Values from experiment

Task: give the experimental result for Ta2O5 (film, sputtered, 230 nm thick, annealed at 150 C).
Answer: breakdown field 1.5 MV/cm

Task: give the experimental result for AlN (P63mc, ceramic, wurtzite, 298 K).
Answer: breakdown field 0.15 MV/cm

Q: What breakdown field has been measured for SiC (4H, along c)?
A: 2.5 MV/cm.

Q: What breakdown field has been measured for SiO2 (amorphous, fused silica, average value, depends on specimen thickness and field duration)?
A: 0.098 MV/cm.

Task: give the experimental result for Bi0.25Sr0.75Fe0.25Ti0.75O3 (film, PLD film).
Answer: breakdown field 4.5 MV/cm

Task: give the experimental result for Pb0.97La0.02(Zr0.33Sn0.55Ti0.12)O3 (ceramic, uncoated).
Answer: breakdown field 0.12 MV/cm

Task: give the experimental result for KI (rms optical field, 30 ps laser pulses, bulk).
Answer: breakdown field 5.9 MV/cm

Q: What breakdown field has been measured for Ge (approximate, 298 K)?
A: 0.08 MV/cm.